Laboratory data

Experiment gives Pb (enthalpy of atomisation at 298 K, 298 K) a cohesive energy of 46.6 kcal/mol.
Experiments find that PbBr2 (298 K) has a cohesive energy of 167.6 kcal/mol.
Experiment gives K (sublimation enthalpy at 298 K, 298 K) a cohesive energy of 21.4 kcal/mol.
Experiment gives Si (heat of atomization at 298 K, 298 K) a cohesive energy of 108 kcal/mol.
Experiment gives HgS a cohesive energy of 95 kcal/mol.
Experiments find that Gd (enthalpy of atomisation at 298 K, 298.15 K) has a cohesive energy of 95 kcal/mol.
Experiment gives Cu (Fm-3m, fcc, heat of atomization at 25 C, 298 K) a cohesive energy of 81.1 kcal/mol.
Experiment gives K (sublimation enthalpy at 298 K, 298 K) a cohesive energy of 22 kcal/mol.
Experiment gives K (Im-3m, bcc, latent heat of sublimation) a cohesive energy of 21.5 kcal/mol.
Experiments find that CsI has a cohesive energy of 124.7 kcal/mol.
Experiment gives Co (enthalpy of atomization) a cohesive energy of 101.6 kcal/mol.
Experiments find that GaN (P63mc, wurtzite) has a cohesive energy of 203 kcal/mol.
Experiments find that Cr (atomization enthalpy at 298 K, 298 K) has a cohesive energy of 95 kcal/mol.
Experiments find that Ar (Fm-3m, fcc, heat of sublimation) has a cohesive energy of 1.84 kcal/mol.
Experiments find that Si (sublimation enthalpy at 298 K, 298 K) has a cohesive energy of 107.8 kcal/mol.
Experiment gives Co a cohesive energy of 101.3 kcal/mol.
Experiments find that Pt (face-centered cubic, heat of sublimation) has a cohesive energy of 135 kcal/mol.
Experiments find that Pr (P63/mmc, dhcp, heat of sublimation at 25 C, 298 K) has a cohesive energy of 85.286 kcal/mol.
Experiments find that Np (enthalpy of formation of gaseous atoms at 298 K, 298 K) has a cohesive energy of 105 kcal/mol.
Experiment gives Er (heat of vaporization at 298 K, 298 K) a cohesive energy of 76.1 kcal/mol.
Experiments find that Co (298 K) has a cohesive energy of 101.7 kcal/mol.
Experiments find that Au (sublimation enthalpy to monatomic gas at 298 K, 298 K) has a cohesive energy of 87.3 kcal/mol.
Experiment gives Cd (enthalpy of formation of gaseous atoms, 298 K) a cohesive energy of 27 kcal/mol.
Experiments find that K (Im-3m, bcc) has a cohesive energy of 22 kcal/mol.